{"formula": "Be", "source": "measured", "Young's modulus [GPa]": 296.5}
{"formula": "LiF (polycrystal, cubic, 293 K)", "source": "measured", "Young's modulus [GPa]": 116}